In the laboratory, Y4Al2O9 (monoclinic, 1273 K) shows a thermal conductivity of 1.56 W/(m K).
In the laboratory, C (graphite, along c, 273 K) shows a thermal conductivity of 6.4 W/(m K).
In the laboratory, Si (film, polycrystalline, LPCVD, 1 um thick, P-doped 4.1e19 cm-3, 300 K) shows a thermal conductivity of 49.1 W/(m K).
In the laboratory, Mg2Al4Si5O18 (ceramic, cordierite, high-density grade, zero open porosity) shows a thermal conductivity of 4.18 W/(m K).